Experimental results

formula, source, density [g/cm³]
"AgYb (Pnma, low-temperature form, FeB type, X-ray density)", measured, 8.75
"Ta (polycrystal, hard drawn)", measured, 16.6
MgB2 (theoretical (fully dense) density), measured, 2.62
BeO (theoretical density), measured, 3